Values from experiment

Experiments find that Pd84Si16 (amorphous, mean distance from partial pair distribution, for Si-Pd) has a bond length of 2.4 Å.

Experiments find that (NH4)2Fe(SO4)2(H2O)6 (P21/c, Tutton salt, shortest of three metal-water distances (M-O9), for Fe-O) has a bond length of 2.1 Å.

Experiment gives CsLuNb6Cl18 (mean, inner Cl ligand, for Nb-Cl) a bond length of 2.445 Å.

Experiments find that CrCl3 (C2/m, monoclinic, longer of two distances, for Cr-Cl) has a bond length of 2.347 Å.